Reported measurements

When (Mo0.2Nb0.8)5Si3 (I4/mcm, powder, W5Si3 type, along c, 293 to 773 K) is measured, the linear thermal expansion coefficient is 9.1 10⁻⁶/K.
When Al2O3 (ceramic, 99% alumina, density 3.89 g/cm3, 298 to 673 K) is measured, the linear thermal expansion coefficient is 7.1 10⁻⁶/K.
Researchers measured CaWO4 (I41/a, powder, scheelite, in the basal plane, 620 K) and found that its linear thermal expansion coefficient is 13.2 10⁻⁶/K.
Researchers measured BiFeO3 (film, out-of-plane, polycrystalline film under in-plane compressive stress from Si substrate) and found that its linear thermal expansion coefficient is 19 10⁻⁶/K.